Experiments find that SO3 (form melting at 17 C) has a heat of fusion of 2.3 kcal/mol.
Experiment gives InSb a heat of fusion of 12 kcal/mol.